Laboratory data

By experiment, one obtains for RuP2 (7.4e+17 carriers per cm³, n-type, contains 0.85 wt% Sn from flux, 298 K) a Seebeck coefficient of -170 μV/K.
By experiment, one obtains for Ag (700 K) a Seebeck coefficient of 4.72 μV/K.
By experiment, one obtains for Cu (older Pb reference scale, 1200 K) a Seebeck coefficient of 6.4 μV/K.
By experiment, one obtains for Rh (573 K) a Seebeck coefficient of 0.3 μV/K.
By experiment, one obtains for Gd (1000 K) a Seebeck coefficient of -0.8 μV/K.
Measurements on Cu0.99672Pt0.00328 (273 K) yield a Seebeck coefficient of 0.2 μV/K.
By experiment, one obtains for PrSi2 a Seebeck coefficient of -3.2 μV/K.
By experiment, one obtains for Tl2Ba2CaCu1.92Co0.08O8 (ceramic, Tl-2212, nominal cations, 300 K) a Seebeck coefficient of 4.1 μV/K.
By experiment, one obtains for Hg (solid, solid, near the melting point) a Seebeck coefficient of -2 μV/K.
By experiment, one obtains for Mn (80 K) a Seebeck coefficient of 6 μV/K.
Measurements on Zr (orientation average, 273 K) yield a Seebeck coefficient of 9.5 μV/K.
Measurements on CeNi2 (value at the broad positive peak, 200 K) yield a Seebeck coefficient of 20 μV/K.
By experiment, one obtains for Bi2Te3 (film, 2.7e+19 carriers per cm³, n-type, in film plane, mixed (00l) + (1011) orientation, 298 K) a Seebeck coefficient of -182 μV/K.
Measurements on Al70Pd22.5Mn7.5 (quasicrystal, largest value reported) yield a Seebeck coefficient of 75 μV/K.
By experiment, one obtains for Ag (273 K) a Seebeck coefficient of 1.2 μV/K.
Measurements on Nb (80 K) yield a Seebeck coefficient of 3.09 μV/K.
By experiment, one obtains for Bi2Te3 (film, 1e+20 carriers per cm³, n-type, layered-smooth PLD film, 298 K) a Seebeck coefficient of -186 μV/K.
Measurements on W (273 K) yield a Seebeck coefficient of 0.13 μV/K.
Measurements on Cu (older Pb reference scale, 300 K) yield a Seebeck coefficient of 1.85 μV/K.
By experiment, one obtains for Al13Co4 (orthorhombic o-Al13Co4, along b, 300 K) a Seebeck coefficient of -17.1 μV/K.
Measurements on Au (700 K) yield a Seebeck coefficient of 3.43 μV/K.
By experiment, one obtains for CuAlO2 (film, 4.4e+17 carriers per cm³, p-type, reactive DC sputtered, 60 min anneal, 300 K) a Seebeck coefficient of 115 μV/K.
By experiment, one obtains for CuInSe2 (film, 7.2e+17 carriers per cm³, n-type, carrier density derived from thermopower, 315 K) a Seebeck coefficient of -258 μV/K.
Measurements on Tl2Ba2CaCu2O8 (approximate value, in the basal plane, 300 K) yield a Seebeck coefficient of 17 μV/K.
By experiment, one obtains for Ti (polycrystal, 400 K) a Seebeck coefficient of 7 μV/K.
By experiment, one obtains for Cu (500 K) a Seebeck coefficient of 2.83 μV/K.
Measurements on Nb (173 K) yield a Seebeck coefficient of 1.6 μV/K.
Measurements on Nb0.982Zr0.018 (polycrystal, high-purity wire, annealed at 1000 C, 80 K) yield a Seebeck coefficient of 2.5 μV/K.
By experiment, one obtains for Ce (273 K) a Seebeck coefficient of 6 μV/K.
By experiment, one obtains for Zr (173 K) a Seebeck coefficient of 7.8 μV/K.
By experiment, one obtains for HgBa2CaCu2O6 (Hg-1212, oxygen content 6+delta, annealed 10 h at 200 C in oxygen, 300 K) a Seebeck coefficient of 5 μV/K.
By experiment, one obtains for Bi2Te3 (film, 5e+19 carriers per cm³, n-type, compact polycrystalline PLD film, 298 K) a Seebeck coefficient of -172.8 μV/K.